Experimental results

## SiO2 (α-quartz, in the basal plane, 298 K)
Experimental results
static permittivity: 4.5